Reported measurements

Q: What magnetic order has been measured for Cr (bulk, incommensurate spin density wave)?
A: antiferromagnetic.

Task: give the experimental result for PbFe0.5Ta0.5O3 (with weak ferromagnetism around 10 K, B-site disordered).
Answer: magnetic order antiferromagnetic